Measured properties

Q: What formation enthalpy has been measured for CdCO3 (298 K)?
A: -178 kcal/mol.

Task: give the experimental result for ScBr3 (298 K).
Answer: formation enthalpy -170 kcal/mol

Task: give the experimental result for NiSeO3(H2O)2 (amorphous, 298 K).
Answer: formation enthalpy -268 kcal/mol

Q: What formation enthalpy has been measured for Tm2O3 (298 K)?
A: -452 kcal/mol.

Task: give the experimental result for RuSi (298 K).
Answer: formation enthalpy -16 kcal/mol

Task: give the experimental result for PbO (red, 298 K).
Answer: formation enthalpy -52 kcal/mol

Q: What formation enthalpy has been measured for Nb2O5?
A: -442 kcal/mol.

Q: What formation enthalpy has been measured for LaAl2 (298 K)?
A: -36 kcal/mol.

Task: give the experimental result for CsF (298 K).
Answer: formation enthalpy -132 kcal/mol

Q: What formation enthalpy has been measured for TiCl2 (298 K)?
A: -114 kcal/mol.

Task: give the experimental result for HIO3 (298 K).
Answer: formation enthalpy -57 kcal/mol

Task: give the experimental result for K2SiO3 (crystalline, from the elements, 298 K).
Answer: formation enthalpy -372 kcal/mol

Task: give the experimental result for Ce2C3 (298 K).
Answer: formation enthalpy -42 kcal/mol

Task: give the experimental result for Tl2O (298 K).
Answer: formation enthalpy -43 kcal/mol

Q: What formation enthalpy has been measured for Ce3S4 (298 K)?
A: -395 kcal/mol.

Task: give the experimental result for RbO2 (298 K).
Answer: formation enthalpy -69 kcal/mol

Task: give the experimental result for CaCO3 (298 K).
Answer: formation enthalpy -288 kcal/mol

Q: What formation enthalpy has been measured for Ba(OH)2(H2O) (298 K)?
A: -298 kcal/mol.

Q: What formation enthalpy has been measured for BiCl3 (298 K)?
A: -90 kcal/mol.

Task: give the experimental result for NiSe1.143 (298 K).
Answer: formation enthalpy -19 kcal/mol

Q: What formation enthalpy has been measured for CoSb2 (298 K)?
A: -13 kcal/mol.

Task: give the experimental result for LuCl3 (γ, 298 K).
Answer: formation enthalpy -228 kcal/mol

Task: give the experimental result for Nd(NO3)3(H2O)3 (298 K).
Answer: formation enthalpy -515 kcal/mol

Q: What formation enthalpy has been measured for NiS (298 K)?
A: -22 kcal/mol.